Reported measurements

Na2In2(PO3(OH))4(H2O) (triclinic, calculated from X-ray cell) | measured | density 3.2 g/cm³
V3Si (Pm-3n, Cr3Si type) | measured | density 5.7 g/cm³
Nd (P63/mmc, α, dhcp, 293 K) | measured | density 7 g/cm³
Ca10(PO4)6(OH)2 (P63/m, hydroxyapatite, theoretical (X-ray) density) | measured | density 3.2 g/cm³
Ni0.4Zn0.6Fe2O4 (Fd-3m, ceramic, spinel, X-ray density) | measured | density 5.3 g/cm³
CsSmGeS4 (orthorhombic, calculated from X-ray cell) | measured | density 4.1 g/cm³
CsBiSiS4 (X-ray density, monoclinic, 153 K) | measured | density 4.2 g/cm³
H2O2 (solid, 268.7 K) | measured | density 1.6 g/cm³
SnSe (orthorhombic, 300 K) | measured | density 6.2 g/cm³
Ca5(PO4)3(OH) (apatite, mineral specific gravity) | measured | density 3.1 g/cm³
Tc (P63/mmc, hcp) | measured | density 11 g/cm³
SbTaO4 (stibiotantalite) | measured | density 7.5 g/cm³